When Ti5O (400 K) is measured, the Seebeck coefficient is -3.1 μV/K.